Table 5. Bandgap of some solids
Material	$E_g$ (eV)
CuSCN	3.5
Ni3CuN	0